Experimental results

Task: give the experimental result for NbSe3.
Answer: unit cell b = 3.48 Å